SiO2 (quartz) by measurement -> piezoelectric coefficient d11 -2.1 pC/N